Measured properties

| compound | band gap [eV], experimental |
|---|---|
| WSe2 (2H, indirect, bulk, approximate) | 1.2 |
| WS2 (2H, three layers thick) | 1.5 |
| C (Fd-3m, diamond, minimum gap) | 5.7 |
| CdTe (direct, E0 gap, 80 K) | 1.6 |
| ZnO (P63mc, wurtzite, bulk) | 3.4 |
| CdS (crystalline electrodes) | 2.4 |
| CuLa3GeS7 (hexagonal, approximate) | 2.6 |
| GaAs0.95Sb0.05 (polycrystal, optical, 300 K) | 1.3 |
| Sm2Ti2O7 | 3.5 |
| GaAs (F-43m, zincblende, 77 K) | 1.5 |
| HfO2 (film, polycrystalline, mainly monoclinic with some tetragonal and orthorhombic, slightly O-deficient, Hf:O 1:1.86 by RBS, XPS O 1s energy loss) | 5.1 |
| SiC (6H) | 2.9 |
| CdSnAs1.4P0.6 (direct, 300 K) | 0.6 |
| HgEuGeSe4 (orthorhombic) | 2.0 |
| Cu4Sn7S16 (trigonal) | 0.8 |
| (CuAg)0.15In0.3Zn1.4S2 (powder, Ru-loaded photocatalyst) | 2.4 |
| GaAs (direct, diode laser context) | 1.5 |
| CdTe (F-43m, zincblende, direct, 0 K) | 1.6 |
| GaN (F-43m, film, cubic (zinc-blende), spectroscopic ellipsometry) | 3.2 |
| NaBr (Fm-3m, NaCl structure, approximate value) | 7.5 |
| Rb2ZnSn3S8 (β, cubic) | 2.5 |
| AgBr (298 K) | 2.5 |
| Al0.48In0.52As (lattice matched to InP) | 1.5 |
| GaAs (cubic, direct) | 1.4 |